{"formula": "Lu0.6Ca0.4Ba1.6Sr0.4Cu3O6.03 (polycrystal, tetragonal RE-123 structure, onset of diamagnetic shielding)", "source": "experimental", "superconducting temperature [K]": 53}
{"formula": "Tl (α)", "source": "experimental", "superconducting temperature [K]": 2.39}
{"formula": "Nb0.35Ti0.60Ta0.05 (bcc)", "source": "experimental", "superconducting temperature [K]": 9.2}
{"formula": "Ti3Ir (Pm-3n, A15, highest reported, composition may deviate from 3:1)", "source": "experimental", "superconducting temperature [K]": 5.4}
{"formula": "(V0.966Mn0.034)3Ga (Pm-3n, Cr3Si type)", "source": "experimental", "superconducting temperature [K]": 9}
{"formula": "Mo0.15Si0.25V0.60 (Pm-3n, A15)", "source": "experimental", "superconducting temperature [K]": 4.54}
{"formula": "HgBa2Ca2Cu3O8 (Hg-1223, optimally doped)", "source": "experimental", "superconducting temperature [K]": 135}
{"formula": "Bi2Sr2CaCu2O8 (ceramic, 2212, diamagnetic onset, Pb-free multiphase sample of nominal BiSrCaCu1.8Oy)", "source": "experimental", "superconducting temperature [K]": 72}
{"formula": "Mo6Se7I (PbMo6S8 type)", "source": "experimental", "superconducting temperature [K]": 7.6}
{"formula": "ThC0.78N0.22", "source": "experimental", "superconducting temperature [K]": 5.8}
{"formula": "Tl0.63K0.37Fe1.78Se2 (resistive midpoint; zero resistivity at 27.4 K)", "source": "experimental", "superconducting temperature [K]": 28.4}
{"formula": "LaPb3 (Pm-3m, L1_2)", "source": "experimental", "superconducting temperature [K]": 4.07}
{"formula": "NbTi (Im-3m, bcc, nominal composition)", "source": "experimental", "superconducting temperature [K]": 9.8}
{"formula": "V0.2Ti0.8 (Im-3m, bcc)", "source": "experimental", "superconducting temperature [K]": 3.5}
{"formula": "Bi2Sr2CaCu2O8 (Bi-2212, prepared at 840 C in 2% O2)", "source": "experimental", "superconducting temperature [K]": 78.9}
{"formula": "KTl1.5C4 (first stage graphite intercalation compound)", "source": "experimental", "superconducting temperature [K]": 2.7}